Laboratory data

compound, source, optical gap [eV]
"Si (amorphous, film, hydrogenated a-Si:H, PECVD from silane at 400 °C, Tauc plot)", experimental, 1.78
"Cu4SnS4 (film, orthorhombic, direct)", experimental, 0.92
MgO, experimental, 8.0
"MnO (interband absorption edge, assigned Mn 3d to Mn 4s, optical absorption, 4.2 K)", experimental, 3.6
"InN (film, 5e+19 carriers per cm³, hexagonal, direct transition assumed, heavily n-type, weak metallic In phase present, optical absorption)", experimental, 0.89
"CuCrO2 (film, 2e+19 carriers per cm³, p-type, Mg-doped)", experimental, 3.11
"TiO2 (o-ray, in the basal plane)", experimental, 3.03
"CdS (optical absorption edge, 223 K)", experimental, 2.45
"NiO (film, passive film on the metal, photocurrent spectroscopy)", experimental, 3.43
"BiPO4 (powder, Tauc-type extrapolation, hydrothermal powder, UV-Vis diffuse reflectance)", experimental, 4.2
"CuInSe2 (film, nearly stoichiometric, slightly In-rich film, optical transmission)", experimental, 1.02
"Bi2S3 (film, indirect, film in aqueous Na2S, photocurrent spectroscopy)", experimental, 1.25